{"formula": "Fe0.156Ni0.844 (400 K)", "source": "experimental", "resistivity [μΩ cm]": 21.1}
{"formula": "Hf (600 K)", "source": "experimental", "resistivity [μΩ cm]": 78.5}
{"formula": "Os (hcp, 273 K)", "source": "experimental", "resistivity [μΩ cm]": 8.2}
{"formula": "Au0.94Sn0.06 (polycrystal, disordered solid solution)", "source": "experimental", "resistivity [μΩ cm]": 18.44}